Values from experiment

Bi (rhombohedral, 293 K) by measurement -> resistivity 116 μΩ cm
C24HNO3 (conductivity, stage 3, in the basal plane, 300 K) by measurement -> resistivity 3.45 μΩ cm
UBe13 (10 K) by measurement -> resistivity 230 μΩ cm
W2C (2273 K) by measurement -> resistivity 125 μΩ cm
Sb (rhombohedral) by measurement -> resistivity 41.3 μΩ cm
Cu (conductivity, ideal phonon-limited part, 300 K) by measurement -> resistivity 1.7 μΩ cm
Al (600 K) by measurement -> resistivity 6.15 μΩ cm
LaB6 (ceramic, sintered, 293 K) by measurement -> resistivity 15 μΩ cm
Co (amorphous, film, thin amorphous film) by measurement -> resistivity 50 μΩ cm
Zr (P63/mmc, hcp α, 293 K) by measurement -> resistivity 44.1 μΩ cm
NbC0.975 (porous sample, corrected for porosity, 298 K) by measurement -> resistivity 27.7 μΩ cm
Co (polycrystal, 78.2 K) by measurement -> resistivity 0.9 μΩ cm
TiC0.8 (approximate value, 298 K) by measurement -> resistivity 200 μΩ cm
Zn (conductivity, 293 K) by measurement -> resistivity 6.06 μΩ cm
W (film, lowest reported thin-film value, 295 K) by measurement -> resistivity 5 μΩ cm
Ni0.478Fe0.522 (polycrystal, solid solution, composition converted from nominal wt%, annealed in H2 at 1140 C) by measurement -> resistivity 48 μΩ cm
Fe0.738Al0.090Si0.173 by measurement -> resistivity 80 μΩ cm
Mg80Cu20 (amorphous) by measurement -> resistivity 56 μΩ cm
Fe0.562Ni0.438 (45 wt% Ni, 298 K) by measurement -> resistivity 45 μΩ cm
SrVO3 (film, perovskite, conductivity of thin film) by measurement -> resistivity 28.6 μΩ cm
Al (polycrystal, 99.5% Al, electrical grade, 293 K) by measurement -> resistivity 2.78 μΩ cm
Bi2Sr2CaCu2O8 (10 mbar O2, in the basal plane, 250 K) by measurement -> resistivity 260 μΩ cm
U (crystallographic average) by measurement -> resistivity 30 μΩ cm
V (100 K) by measurement -> resistivity 4.01 μΩ cm